| composition | unit cell, lab-measured |
|---|---|
| Ni10P3Sn5 (Ni10P3Sn5 type, triclinic, in Ni-P-Sn sample annealed at 200 °C) | b = 8.4 Å |